Values from experiment

formula & method & Néel temperature [K] \\
\hline
BiFeO3 (perovskite) & experiment & 610 \\
CoK2(SO4)2(H2O)6 & experiment & 0.19 \\
CuCl2(H2O)2 & experiment & 4 \\
CsNiF3 (P63/mmc, hexagonal) & experiment & 2.7 \\
FeCl2 (CdCl2 type) & experiment & 24 \\
Pr4Pt9Al13 (polycrystal) & experiment & 2.6 \\